{"formula": "GeO2 (P3121, low quartz)", "source": "experimental", "melting point [°C]": 1116}
{"formula": "CaWO4", "source": "experimental", "melting point [°C]": 1560}
{"formula": "H3PO3", "source": "experimental", "melting point [°C]": 73.8}
{"formula": "ZnS (under pressure to prevent decomposition)", "source": "experimental", "melting point [°C]": 1850}
{"formula": "Bi2Te3 (tetradymite)", "source": "experimental", "melting point [°C]": 573}
{"formula": "Ti2S (incongruent)", "source": "experimental", "melting point [°C]": 1410}
{"formula": "TiBe3 (incongruent, peritectic, ±50 °C)", "source": "experimental", "melting point [°C]": 1450}
{"formula": "PbWO4 (β)", "source": "experimental", "melting point [°C]": 1120}